| compound | breakdown field [MV/cm], measured |
|---|---|
| Al2O3 (R-3c, sapphire) | 0.4 |
| LaAlO3 (film) | 4 |